Laboratory data

Researchers measured Sc4Ni29B10 (I41/amd, 298 K) and found that its unit cell is a = 7.686 Å.
When Nb3Au0.7Rh0.3 (Pm-3n, polycrystal, W3O type (cP8)) is measured, the unit cell is a = 5.183 Å.
Researchers measured Sb2Te3 (R-3m, tetradymite-type) and found that its unit cell is a = 4.271 Å, c = 30.476 Å.
Researchers measured Ba7.98Ga15.80Cu0.018Sn30.10 (I-43m, 3.1e+19 carriers per cm³, type-VIII clathrate, n-type, 300 K) and found that its unit cell is a = 11.602 Å.
When Ca0.96Ti0.86Al0.06Fe0.04SiO5 (titanite, natural, moderately radiation-damaged, 298 K) is measured, the unit cell is a = 7.058 Å, b = 8.749 Å, c = 6.582 Å.
When Ba(Cd0.33Nb0.67)O3 (perovskite) is measured, the unit cell is a = 4.168 Å.
Researchers measured ThC2 (γ, cubic, 1773 K) and found that its unit cell is a = 5.808 Å.
When SiC (6H) is measured, the unit cell is a = 3.073 Å, c = 15.079 Å.
Researchers measured Rh3Te4 (Cr3S4 type, 298 K) and found that its unit cell is c = 11.23 Å.
Researchers measured BaCo0.8Zn0.8Ti1.6Fe8.8O19 (P63/mmc, polycrystal, M-type hexaferrite (magnetoplumbite)) and found that its unit cell is a = 5.863 Å, c = 23.311 Å.
When Ag2BaSnS4 (orthorhombic) is measured, the unit cell is a = 7.12 Å, b = 8.11 Å, c = 6.85 Å.
Researchers measured LuRhO3 (orthorhombic) and found that its unit cell is a = 5.186 Å, b = 5.67 Å, c = 7.512 Å.
When TaSe2 (P63/mmc, 2H) is measured, the unit cell is a = 3.42 Å.
Researchers measured SmAu1.25Ga2.75 (I4/mmm, BaAl4 type) and found that its unit cell is a = 4.247 Å, c = 10.818 Å.
Researchers measured Pb4In9S17 and found that its unit cell is a = 22.76 Å, b = 15.2 Å, c = 3.86 Å.
Researchers measured PbN2S2(NH3) (monoclinic) and found that its unit cell is b = 16.3 Å.